[lab-measured] InSb (F-43m, zincblende, 300 K): zone-centre LO phonon = 190.4 cm⁻¹
[lab-measured] AgBr (Fm-3m, NaCl type): zone-centre LO phonon = 135 cm⁻¹
[lab-measured] NaF: zone-centre LO phonon = 434 cm⁻¹
[lab-measured] CdF2 (Fm-3m, fluorite, 100 K): zone-centre LO phonon = 410 cm⁻¹
[lab-measured] ScN (film): zone-centre LO phonon = 677 cm⁻¹
[lab-measured] Al0.30Ga0.70As (GaAs-like mode): zone-centre LO phonon = 278.3 cm⁻¹
[lab-measured] Al0.24Ga0.76N (film, A1, partially relaxed on GaN, along c): zone-centre LO phonon = 780.6 cm⁻¹
[lab-measured] GaN (P63mc, wurtzite, A1): zone-centre LO phonon = 734 cm⁻¹
[lab-measured] PbTe (300 K): zone-centre LO phonon = 114 cm⁻¹
[lab-measured] LiF (cubic): zone-centre LO phonon = 662 cm⁻¹
[lab-measured] FeO (Fm-3m, wüstite, approximate; slightly nonstoichiometric wüstite, 298 K): zone-centre LO phonon = 530 cm⁻¹
[lab-measured] AgCl: zone-centre LO phonon = 180 cm⁻¹
[lab-measured] CdTe (film, 0.5 um thick film on Al): zone-centre LO phonon = 167 cm⁻¹
[lab-measured] CdSe (P63mc, wurtzite, E1): zone-centre LO phonon = 214 cm⁻¹
[lab-measured] CdS0.54Se0.46 (A1, lower of two modes, along c): zone-centre LO phonon = 204 cm⁻¹
[lab-measured] Mg2Si (free-carrier Drude term subtracted, 80 K): zone-centre LO phonon = 354 cm⁻¹
[lab-measured] ZnS0.330Se0.670 (upper of two LO modes): zone-centre LO phonon = 324 cm⁻¹
[lab-measured] NaF (Fm-3m, rock salt): zone-centre LO phonon = 420 cm⁻¹
[lab-measured] InAs (cubic, 298 K): zone-centre LO phonon = 238.6 cm⁻¹
[lab-measured] SrO (Fm-3m, NaCl type): zone-centre LO phonon = 487 cm⁻¹
[lab-measured] TlBr (Pm-3m, CsCl type): zone-centre LO phonon = 101 cm⁻¹
[lab-measured] AlAs (F-43m, film, zinc blende, 0.5 um layer on GaAs, 37 K): zone-centre LO phonon = 404 cm⁻¹
[lab-measured] AlN (film, h-AlN, A1, nanocrystalline film deposited at 400 C): zone-centre LO phonon = 870 cm⁻¹
[lab-measured] Cd0.95Zn0.05Te (main mode of mixed crystal, 293 K): zone-centre LO phonon = 168.5 cm⁻¹
[lab-measured] MgO (Fm-3m, NaCl type): zone-centre LO phonon = 717 cm⁻¹
[lab-measured] CdTe (film, 0.9 um thick film on Al): zone-centre LO phonon = 167 cm⁻¹
[lab-measured] GaSb (F-43m, zincblende, 298 K): zone-centre LO phonon = 236 cm⁻¹
[lab-measured] CdTe (polished on pitch, 293 K): zone-centre LO phonon = 167 cm⁻¹
[lab-measured] TlCl (at 5 K or lower, 5 K): zone-centre LO phonon = 175 cm⁻¹
[lab-measured] SiC: zone-centre LO phonon = 970 cm⁻¹
[lab-measured] CdS0.77Se0.23 (E1, lower of two modes, in the basal plane): zone-centre LO phonon = 198.5 cm⁻¹
[lab-measured] NaF: zone-centre LO phonon = 418 cm⁻¹